Reported measurements

composition & method & electron mobility [cm²/(V s)] \\
\hline
InP (film, 9e+14 carriers per cm³, undoped n-type OMVPE layer, Hall, 77 K) & experiment & 85000 \\
ZnO (film, PLD film on Al2O3(0001), highest reported, Hall) & experiment & 155 \\
SnO2 (P42/mnm) & experiment & 260 \\
InN (film, 1e+20 carriers per cm³, zincblende, n-type, plasma-assisted MBE on GaAs) & experiment & 220 \\
GaAs0.975Sb0.025 (film, vapour-grown epitaxial single crystal, 4.5e16 electrons/cm3 at 300 K, 77 K) & experiment & 5550 \\
ZnO (film, 4e+16 carriers per cm³, n-type, undoped, Hall) & experiment & 94 \\
ZnO (film, heavily Ga,In-codoped (3 wt% Ga2O3, 0.25 wt% In2O3 source), 693.0 nm thick, on glass, Hall, 298 K) & experiment & 33.4 \\
NbO2 (low-temperature phase (distorted rutile), in the basal plane, Hall, 435 K) & experiment & 0.56 \\